composition, source, heat capacity [J/(mol K)]
Cr (293 K), experimental, 23.23
Ta2O5 (298.15 K), experimental, 135.05
"Se (α, α here denotes the standard-state solid, 298.15 K)", experimental, 25.363
Lu (298.15 K), experimental, 26.6
NaCl (298 K), experimental, 49.71
"C (diamond, 293 K)", experimental, 6.08
"Au (film, electroplated, cyanide bath)", experimental, 25.4
Be (at STP), experimental, 16.45